{"formula": "NbO2 (tetragonal, Hill average from single-crystal constants, elastic, 298 K)", "source": "measured", "Debye temperature [K]": 597.1}
{"formula": "HfC (per gram-atom of alloy, calorimetric)", "source": "measured", "Debye temperature [K]": 549}
{"formula": "VO2 (powder, insulating phase, evaluated at 150 K, calorimetric, 150 K)", "source": "measured", "Debye temperature [K]": 700}
{"formula": "Mn (at T about half the Debye temperature, calorimetric)", "source": "measured", "Debye temperature [K]": 420}
{"formula": "K (chosen to fit specific heat at 100-300 K, calorimetric, 100 to 300 K)", "source": "measured", "Debye temperature [K]": 100}
{"formula": "NbO (ordered defect NaCl, extrapolated to 0 K, calorimetric)", "source": "measured", "Debye temperature [K]": 657}
{"formula": "Li (isotope 7Li, from data near half the Debye temperature, calorimetric)", "source": "measured", "Debye temperature [K]": 337}
{"formula": "Mg2Pb (Fm-3m)", "source": "measured", "Debye temperature [K]": 244}
{"formula": "Cr (low temperature limit)", "source": "measured", "Debye temperature [K]": 630}
{"formula": "Ga (orthorhombic, calorimetric)", "source": "measured", "Debye temperature [K]": 240}
{"formula": "PbS (cubic)", "source": "measured", "Debye temperature [K]": 194}
{"formula": "Be", "source": "measured", "Debye temperature [K]": 1390}
{"formula": "Ni (cubic, elastic, 0 K)", "source": "measured", "Debye temperature [K]": 475.98}
{"formula": "GaAs (quoted as acoustic-phonon Debye temperature, approximate)", "source": "measured", "Debye temperature [K]": 360}
{"formula": "Be (α, cph, 298 K)", "source": "measured", "Debye temperature [K]": 1031}
{"formula": "Si (Fd-3m, diamond cubic, elastic)", "source": "measured", "Debye temperature [K]": 674}
{"formula": "Hf (P63/mmc, hcp)", "source": "measured", "Debye temperature [K]": 256}
{"formula": "LaIn3 (from lattice specific heat above 20 K, calorimetric)", "source": "measured", "Debye temperature [K]": 168.5}
{"formula": "KCl (calorimetric)", "source": "measured", "Debye temperature [K]": 220}
{"formula": "V (fit to ideal resistivity, 22 to 200 K, resistivity)", "source": "measured", "Debye temperature [K]": 320}
{"formula": "Gd (limit T to 0 K, calorimetric)", "source": "measured", "Debye temperature [K]": 182}
{"formula": "TiB2 (calorimetric)", "source": "measured", "Debye temperature [K]": 820}
{"formula": "Ba8Pd3.8Ge42.2 (calorimetric)", "source": "measured", "Debye temperature [K]": 268}
{"formula": "Pd (low-temperature limit, calorimetric, 2 to 22 K)", "source": "measured", "Debye temperature [K]": 275}